Experimental results

[experimental] TiO2 (powder, Ti 2p3/2, carbon-doped, mainly anatase with some rutile, for Ti): core-level binding energy = 458 eV
[experimental] SiO2 (amorphous, film, 2p, oxide on oxidized Si, for Si): core-level binding energy = 103.4 eV
[experimental] V (2p3/2 (L3), for V): core-level binding energy = 512 eV
[experimental] Ta (4p1/2, for Ta): core-level binding energy = 464 eV
[experimental] Al (Al 2s, for Al): core-level binding energy = 117.7 eV
[experimental] FeSO4 (2p, species in wear transfer film, C 1s at 284.8 eV, for S): core-level binding energy = 168.8 eV
[experimental] MgO (2p, for Mg): core-level binding energy = 51 eV
[experimental] ZrO2 (4s, for Zr): core-level binding energy = 53 eV
[experimental] CeO2 (film, 3d3/2, middle component of multiplet, C 1s at 284.6 eV, for Ce): core-level binding energy = 907.2 eV
[experimental] MgO (1s, for Mg): core-level binding energy = 1303.9 eV
[experimental] Ce (polycrystal, 3d5/2, for Ce): core-level binding energy = 883.2 eV
[experimental] Mn2B (powder, 1s, C 1s at 284 eV, for B): core-level binding energy = 188.1 eV
[experimental] MnPS3 (2p1/2, for S): core-level binding energy = 163.8 eV
[experimental] InSb (4d, relative to valence-band maximum, for In): core-level binding energy = 17.8 eV
[experimental] Th (4d3/2, for Th): core-level binding energy = 712.4 eV
[experimental] Rb (N3, for Rb): core-level binding energy = 14 eV